Values from experiment

YBa2Cu3O6.35 | experimental | superconducting temperature 25 K
Nb3Ge (Pm-3n, film, A15, chemical vapor deposition) | experimental | superconducting temperature 21.7 K
PtSn (B8_1) | experimental | superconducting temperature 0.37 K
RuSr2GdCu2O8 (Ru-1212, approximate) | experimental | superconducting temperature 30 K
Cr3Ru (annealed) | experimental | superconducting temperature 3.3 K
Rb3C60 (onset) | experimental | superconducting temperature 28 K
Mo6Se4.8Te3.2 (Chevrel phase) | experimental | superconducting temperature 2.7 K
YBa2Cu3O7 (orthorhombic 123, approximate, constant for oxygen content 6.8-7) | experimental | superconducting temperature 90 K
ErBa2Cu3O6.9 (approximate, nominal value for the series, oxygen content about 6.9) | experimental | superconducting temperature 92 K
Nb2.5SnV0.5 (Pm-3n, A15) | experimental | superconducting temperature 14.2 K
CMo0.8Ta0.2 | experimental | superconducting temperature 8.7 K
Al (transition midpoint, zero field, EPT-76 scale) | experimental | superconducting temperature 1.1796 K
YBa2Cu3O7 (Y-123, approximate; slightly oxygen-deficient (O7-delta)) | experimental | superconducting temperature 90 K
(V0.97Mo0.03)3Si (Pm-3n, Cr3Si type) | experimental | superconducting temperature 10.4 K
Tl2Ca2Ba2Cu3O10 (2223, pseudo-tetragonal, zero resistance, oxygen content 10+delta) | experimental | superconducting temperature 100 K
Ba0.6K0.4Fe2As2 (powder) | experimental | superconducting temperature 38.5 K
V0.5Ti0.5 (β, bcc) | experimental | superconducting temperature 7.8 K
Ta0.335Nb0.335Hf0.11Y0.074Mo0.036Ti0.11 (Im-3m, bcc) | experimental | superconducting temperature 6.7 K
YBa2Cu3O7 (film, stoichiometric 100 nm epitaxial film) | experimental | superconducting temperature 90.1 K
Pd34Se11 (P21/c) | experimental | superconducting temperature 2.66 K
BSr2Ca2Cu3O9 (B-1223, synthesised under high pressure) | experimental | superconducting temperature 75 K
Pd2HfAl (Fm-3m, L2_1 Heusler) | experimental | superconducting temperature 3.4 K
Ba4C60 (Immm, orthorhombic, minority phase in multiphase sample, 20% superconducting volume fraction) | experimental | superconducting temperature 6.8 K
Nb0.8B2 (P6/mmm, AlB2 type, approximate, not arc-melted) | experimental | superconducting temperature 9.5 K